{"formula": "Na2Sr2Al2(PO4)F9 (bøggildite, monoclinic)", "source": "measured", "monoclinic angle β [°]": 107.35}
{"formula": "AgP2 (monoclinic)", "source": "measured", "monoclinic angle β [°]": 113.5}
{"formula": "K2ZrSi2O7 (monoclinic, c axis unique, angle is gamma)", "source": "measured", "monoclinic angle β [°]": 116.51}
{"formula": "PbSeO3 (paramolybdomenite)", "source": "measured", "monoclinic angle β [°]": 103.33}
{"formula": "Zr0.9482Y0.0518O1.9741 (monoclinic, hydrothermally treated, then reheated at 1300 C in air to remove OH)", "source": "measured", "monoclinic angle β [°]": 98.6}
{"formula": "Pb2FeV3O11 (powder)", "source": "measured", "monoclinic angle β [°]": 81.72}
{"formula": "Fe5C2 (monoclinic)", "source": "measured", "monoclinic angle β [°]": 97.773}
{"formula": "NaVBP2O7(OH)3 (monoclinic)", "source": "measured", "monoclinic angle β [°]": 116.55}
{"formula": "MnCr2S4 (monoclinic high-pressure, cation-deficient NiAs type, quenched from 65 kbar)", "source": "measured", "monoclinic angle β [°]": 90.94}
{"formula": "GeS2 (α, monoclinic)", "source": "measured", "monoclinic angle β [°]": 90.56}
{"formula": "Pb9As4S15 (monoclinic)", "source": "measured", "monoclinic angle β [°]": 117.82}
{"formula": "CuMnO2 (crednerite)", "source": "measured", "monoclinic angle β [°]": 104}